Measured properties

## InN (F-43m, film, 3.8e+19 carriers per cm³, zincblende, n-type, degenerate, 298 K)
Experimental results
electronic permittivity: 6.64